Experimental results

compound & method & band gap [eV] \\
\hline
ZnO (P63mc, wurtzite, approximate value) & experiment & 3.2 \\
Ta2O5 (amorphous, film) & experiment & 4.4 \\
OsSi2 (Cmce, β-FeSi2 type, indirect, 300 K) & experiment & 1.4 \\
CsSb (P212121) & experiment & 0.63 \\
InSb (minimum gap) & experiment & 0.2 \\
BAs (F-43m, zincblende) & experiment & 1.82 \\
AgGaSe2 (I-42d, direct) & experiment & 1.83 \\
Hg0.8Cd0.2Te (77 K) & experiment & 0.1 \\
YScO3 (film, co-sputtered on Ge) & experiment & 5.8 \\
Cu2GeSe3 & experiment & 0.8 \\
AlB12 (β, thermal gap, from data above about 700 K, electrical conductivity) & experiment & 2.5 \\
CdSiAs2 (I-42d, chalcopyrite, direct, 298 K) & experiment & 1.55 \\